Y6Si2.5S14 is a semiconductor with a band gap of about 2.4 eV. HgTlS2's band gap is approximately 1.28 eV.